Measurements on PbZnSiO4 (Pna21, larsenite) yield a density of 6.1 g/cm³.
Measurements on MgO (Fm-3m, halite structure, calculated from X-ray cell) yield a density of 3.6 g/cm³.
Measurements on Ga2Te3 (solid at melting point, 1063 K) yield a density of 5.3 g/cm³.
Measurements on W2C (hexagonal) yield a density of 17 g/cm³.
Measurements on AlI3 (290 K) yield a density of 3.9 g/cm³.
By experiment, one obtains for Ni11As8 (maucherite, specific gravity of mineral) a density of 8 g/cm³.
Measurements on UB4 (tetragonal, theoretical (X-ray) density) yield a density of 9.4 g/cm³.
Measurements on NH4LiSO4 (Pna21, II, 298 K) yield a density of 1.9 g/cm³.
By experiment, one obtains for PH4Br (P4/nmm, powder, tetragonal) a density of 2.4 g/cm³.
By experiment, one obtains for Be3Al2Si6O18 (beryl, natural red gem) a density of 2.7 g/cm³.
By experiment, one obtains for SeCl4 a density of 2.6 g/cm³.
By experiment, one obtains for Mn3B7O13Cl (Pca21, chambersite) a density of 3.5 g/cm³.
Measurements on NaK2AlP2 (orthorhombic) yield a density of 2.1 g/cm³.
By experiment, one obtains for Ag (Fm-3m, fcc) a density of 10 g/cm³.
Measurements on Ag2S (Silberglanz) yield a density of 7.3 g/cm³.
By experiment, one obtains for IrAs2 (P21/c, arsenopyrite, 298 K) a density of 11 g/cm³.
Measurements on GaF3 (trigonal, heated in F2 at 630 C) yield a density of 4.5 g/cm³.
Measurements on Cu2FeSn3S8 (rhodostannite) yield a density of 4.8 g/cm³.
By experiment, one obtains for Cu2O a density of 5.9 g/cm³.
Measurements on KLuF4 yield a density of 5.2 g/cm³.
By experiment, one obtains for NaNO3 (solid at melting point, 581 K) a density of 2.1 g/cm³.
By experiment, one obtains for K2FeCl5(H2O) (Pnma, erythrosiderite) a density of 2.4 g/cm³.
Measurements on Sn (form stable from -163 to +18 C) yield a density of 5.8 g/cm³.
By experiment, one obtains for NaH a density of 1.4 g/cm³.
Measurements on CaCO3 (trigonal (marble)) yield a density of 2.7 g/cm³.
Measurements on Na3AlF6 (P21/c, cryolite, measured specific gravity) yield a density of 3 g/cm³.
By experiment, one obtains for GeO2 (hexagonal, quartz type, 298 K) a density of 4.2 g/cm³.
By experiment, one obtains for CoAsS (Pa-3, cobaltite) a density of 6.3 g/cm³.
Measurements on Zn (293 K) yield a density of 7.1 g/cm³.
Measurements on SrB6 (cubic, theoretical density from lattice) yield a density of 3.4 g/cm³.
Measurements on In2O3 (cubic) yield a density of 7.1 g/cm³.
Measurements on HgS (α (cinnabar)) yield a density of 8.1 g/cm³.